Task: give the experimental result for Ti (at 488 nm).
Answer: extinction coefficient 3.19